RhSn2
Bandgap: 0 eV

LaRh3
Bandgap: 0 eV

CeRu4As12
Bandgap: 0.1 eV

RuAsS
Bandgap: 1.2 eV